CeIr5 is metallic, so its bandgap is 0 eV. EuIr2 has a bandgap of 0 eV. It is a metal.